[measured] NaClO2(H2O)3 (P-1, shorter of two Cl-O bonds in chlorite ion, for Cl-O): bond length = 1.6 Å
[measured] BaIrO2.96 (C2/m, 9R, Ir3-O1, shortest of several Ir-O distances, for Ir-O): bond length = 1.9 Å